Laboratory data

| composition | density [g/cm³], lab-measured |
|---|---|
| Rh2P (cubic) | 9.13 |
| Ag (293 K) | 10.48 |
| K2Se (cubic, 298 K) | 2.29 |
| BaN2O2(H2O)4 | 2.74 |
| Nd (298 K) | 7.004 |
| Mg6Cr2CO3(OH)16(H2O)4 (barbertonite) | 2.1 |
| Sn2OF2 (C2/m) | 5.11 |
| Eu2O3 (cubic) | 7.42 |
| Nb0.755Sn0.245 (300 K) | 8.834 |
| Cd (polycrystal, drawn) | 8.665 |
| Nb0.62Pt0.38 | 13 |
| Si3N4 (ceramic, commercial hot-pressed (HP Silicon Nitride), nil porosity) | 3.19 |
| BBr3 (hexagonal, calculated from crystal structure) | 3.41 |
| Na3Fe(SO4)3(H2O)3 (P-3, ferrinatrite) | 2.56 |
| Gd2O2S (Tb-doped scintillator) | 7.34 |
| Ca3(SiO3)2(OH)2(H2O)2 (Cc, afwillite, calculated from X-ray cell) | 2.65 |